Al₂₃O₂₇N₅'s band gap is about 6.2 eV. Mn₃AlN is a metal, with no band gap.